Values from experiment

Q: What thermal conductivity has been measured for Ti (293 K)?
A: 17.2 W/(m K).

Q: What thermal conductivity has been measured for Bi?
A: 9 W/(m K).

Task: give the experimental result for Bi (smoothed by polynomial fit in temperature, 200 K).
Answer: thermal conductivity 9.574 W/(m K)

Q: What thermal conductivity has been measured for Cu (pure, 273 K)?
A: 385 W/(m K).

Q: What thermal conductivity has been measured for K2Bi8Se13 (β, total, not corrected for radiation loss, 298 K)?
A: 1.28 W/(m K).

Task: give the experimental result for Zr0.25Hf0.25Ti0.5NiSn0.994Sb0.006 (n-type, 700 K).
Answer: thermal conductivity 3 W/(m K)

Q: What thermal conductivity has been measured for Ir (1200 K)?
A: 117 W/(m K).

Q: What thermal conductivity has been measured for Ag (fcc, 300 K)?
A: 433 W/(m K).

Q: What thermal conductivity has been measured for Cu2O (cuprite, 360 K)?
A: 4.86 W/(m K).

Q: What thermal conductivity has been measured for Al6Si2O13 (ceramic, mullite, 1473 K)?
A: 4 W/(m K).

Task: give the experimental result for Al62.5Cu24.5Fe13 (icosahedral quasicrystal, 298 K).
Answer: thermal conductivity 1.8 W/(m K)

Q: What thermal conductivity has been measured for Dy2Zr2O7 (ceramic, fluorite, corrected to full density, 873 K)?
A: 1.4 W/(m K).

Task: give the experimental result for Bi4(SiO4)3 (ceramic, glass-free tape sintered at 900 C).
Answer: thermal conductivity 2.82 W/(m K)

Q: What thermal conductivity has been measured for Ge (polycrystal, 200 K)?
A: 97 W/(m K).

Q: What thermal conductivity has been measured for Ti (P63/mmc, polycrystal, alpha (hcp), commercial purity, 473 K)?
A: 15 W/(m K).

Task: give the experimental result for Y3Al5O12 (Yb-doped laser material).
Answer: thermal conductivity 10 W/(m K)